Measured properties

Experiments find that Pb2F2O (P42/nmc, shortest Pb-O, for Pb-O) has a bond length of 2.21 Å.
Experiment gives KBr (Fm-3m, rock-salt, extrapolated to static lattice, for K-Br) a bond length of 3.26 Å.
Experiment gives Dy4B4O11F2 (C2/c, mean in BO4 tetrahedra, for B-O, 293 K) a bond length of 1.484 Å.
Experiment gives KBr (for K-Br, 473 K) a bond length of 3.32 Å.
Experiment gives Nd0.5Sr0.5MnO3 (long bond, charge-ordered state, for Mn-O, along [-110], 10 K) a bond length of 2.02 Å.
Experiment gives Mg2SiO4 (Pnma, forsterite, Mg(2)-O(1) bond, for Mg-O, 1323 K) a bond length of 2.237 Å.
Experiment gives Np (β, tetragonal, for Np-Np, 586 K) a bond length of 2.76 Å.
Experiments find that MgGa2 (oP24, Ga(1) pairs, shortest Ga-Ga distance, for Ga-Ga) has a bond length of 2.56 Å.
Experiment gives AgCl (Fm-3m, NaCl type, for Ag-Cl) a bond length of 2.79 Å.
Experiments find that Ne (solid, for Ne-Ne) has a bond length of 3.16 Å.
Experiment gives RbN3 (body-centred tetragonal, for Rb-N) a bond length of 3.11 Å.
Experiments find that BaPo (Fm-3m, NaCl type (B1), for Ba-Po) has a bond length of 3.56 Å.
Experiment gives Ca0.86Sr0.14CuO2 (infinite-layer, for Cu-O) a bond length of 1.93 Å.
Experiments find that YBa2Cu3O6.91 (Pmmm, orthorhombic, Cu(2)-O(1), long apical bond, for Cu-O) has a bond length of 2.298 Å.
Experiment gives Kr (Fm-3m, A1 (fcc), measured below 0 C, for Kr-Kr) a bond length of 3.992 Å.
Experiments find that KAuTe (P63/mmc, InNi2 (filled NiAs) type, for Au-Te) has a bond length of 2.682 Å.